According to lab measurements, Cs3Sb2I9 has a band gap of 1.95 eV.
In the laboratory, PbS (bulk) shows a band gap of 0.45 eV.
In the laboratory, InSb (F-43m, zincblende, direct, derived from exciton ground-state energy, luminescence and absorption, 2 K) shows a band gap of 0.24 eV.
In the laboratory, Ga0.8In0.2As (film, direct; epitaxial single crystal on (100) GaAs, n = 1e17-1e18 cm-3, electroreflectance, 300 K) shows a band gap of 1.13 eV.
According to lab measurements, In2O3 (indirect, 300 K) has a band gap of 2.7 eV.
According to lab measurements, ZnS (cubic (-43m)) has a band gap of 3.68 eV.
In the laboratory, SiC (P63mc, 6H, 298 K) shows a band gap of 3.02 eV.
According to lab measurements, Sb2Se3 (direct, approximate) has a band gap of 1.2 eV.